- Cu (native mineral, specific gravity): density (lab-measured) 8.8 g/cm³
- LiHo3GeS7 (hexagonal, calculated from X-ray cell): density (lab-measured) 5.556 g/cm³
- Se (gray, 298 K): density (lab-measured) 4.79 g/cm³
- Al2O3 (ruby, ruby, about 0.05 wt% Cr2O3): density (lab-measured) 3.98 g/cm³
- Cu5AgPbS4 (furutobeite, calculated from cell): density (lab-measured) 6.74 g/cm³
- KAlSi3O8 (orthoclase, 293 K): density (lab-measured) 2.551 g/cm³
- SiC (F-43m, β, zincblende): density (lab-measured) 3.217 g/cm³
- PbSO4 (anglesite, specific gravity): density (lab-measured) 6.38 g/cm³
- H2O (P41212, ice IX): density (lab-measured) 1.16 g/cm³
- Fe2P: density (lab-measured) 6.9 g/cm³
- NaZn2(OH)(SeO3)2 (orthorhombic, calculated from X-ray cell): density (lab-measured) 4.18 g/cm³
- Mg(H2PO2)2(H2O)6 (I41/acd): density (lab-measured) 1.56 g/cm³
- Se (hexagonal, 293 K): density (lab-measured) 4.81 g/cm³
- CdCO3: density (lab-measured) 4.96 g/cm³
- MnFeSiO4 (Pnma, olivine, printed as specific gravity): density (lab-measured) 4.1 g/cm³
- CaC2 (I4/mmm, tetragonal, CaC2 type): density (lab-measured) 2.21 g/cm³